Measured properties

formula, source, refractive index
"Na2SiO3 (at 589 nm, monoclinic, greatest principal value)", measured, 1.527
"C (Fd-3m, at 578 nm, diamond)", measured, 2.419
"KFe3(SO4)2(OH)6 (at 589 nm, jarosite, mineral)", measured, 1.82
Si (rounded), measured, 3.4
"NH4NO3 (at 589 nm, ammonia-niter, middle principal value)", measured, 1.611
"Fe4(PO4)3(OH)3(H2O)12 (at 589 nm, cacoxenite, Hellertown natural mineral, in the basal plane)", measured, 1.575
InAs0.8P0.2 (at 25000 nm), measured, 3.2
"KH2PO4 (at 300 nm, tetragonal, along c, 298 K)", measured, 1.4977
"SiO2 (at 589 nm, cristobalite, tetragonal, mean of ordinary and extraordinary)", measured, 1.48
"As2Se3 (amorphous, glass)", measured, 2.7
NaCl (nearly constant around the colloid absorption band), measured, 1.55
"SiO2 (amorphous, at 656 nm, fused silica, Corning 7957)", measured, 1.4566
"BaSr2Mn2Si4O14 (at 589 nm, taikanite, middle principal value)", measured, 1.792
CaO (free lime in clinker), measured, 1.838
"AlN (P63mc, film, at 620 nm, wurtzite, rough MBE film on Si(111), density 2.9 g/cm3, below bulk, 298 K)", measured, 1.98
"SiC (at 467 nm, cubic, high purity, defect free, 300 K)", measured, 2.7104
"Mg3(PO4)2 (P21/c, at 589 nm, farringtonite, least principal value)", measured, 1.54
"Al2SiO5 (Pnnm, at 589 nm, andalusite, least principal value)", measured, 1.633
"Sr2Be3O5 (orthorhombic, in the basal plane)", measured, 1.709
"CaAl2Si2O8 (at 589 nm, anorthite, single value)", measured, 1.58
"CsV(SO4)2(H2O)12 (at 589 nm, cubic)", measured, 1.478
LiNbO3 (average), measured, 2.31
"NaAlSi3O8 (albite, orientation-averaged, visible, relative to air)", measured, 1.53
"Sn (at 590 nm, thin-film databook value)", measured, 1.48